Experimental results

By experiment, one obtains for V0.175Zr0.195Ti0.63 (main ternary interdiffusion coefficient, Ti solvent-fixed frame, for Zr, 1073 K) a diffusion coefficient of 1.8e-10 cm²/s.
By experiment, one obtains for PbSe (film, epitaxial film, atomic hydrogen, for H, 294 K) a diffusion coefficient of 1.4e-14 cm²/s.
Measurements on SrCl2 (Fm-3m, fluorite, from Chudley-Elliott jump-model fit to linewidths, for Cl, 1053 K) yield a diffusion coefficient of 9.32e-06 cm²/s.
Measurements on Si (for Ti, 873 K) yield a diffusion coefficient of 2.3e-13 cm²/s.
By experiment, one obtains for Fe (Fm-3m, γ (fcc), for Mo, 1373 K) a diffusion coefficient of 4e-11 cm²/s.
By experiment, one obtains for Ni0.667Fe2.333O4 (spinel, self-diffusion, in air, for Fe, 1593 K) a diffusion coefficient of 3.9e-09 cm²/s.
Measurements on Fe (Fm-3m, austenite, 1.11 wt% C in austenite, for C, 1273 K) yield a diffusion coefficient of 6.3e-07 cm²/s.
By experiment, one obtains for Si (for Se, 1429 K) a diffusion coefficient of 3e-10 cm²/s.